Laboratory data

formula, source, heat capacity [J/(mol K)]
"CaSO4(H2O)2 (gypsum, 293 K)", measured, 187
"CaSO4(H2O)2 (gypsum, 295.1 K)", measured, 183.4
Mn3C (298.15 K), measured, 93.55
Fe (bcc), measured, 25.5
"MnF2 (P42/mnm, rutile, 298 K)", measured, 67.8
"U (orthorhombic, 293 K)", measured, 27.8
Al (99% pure), measured, 26
"Sb (mean over range, 273 to 306 K)", measured, 25.2
Mg3N2 (298 K), measured, 104.6
Na2MoO4 (296.35 K), measured, 141.5
BaZrO3 (296.08 K), measured, 102
"Fe (commercially pure iron, 293 K)", measured, 24.8
PbS (298 K), measured, 50
ZrCl4 (298.15 K), measured, 119.8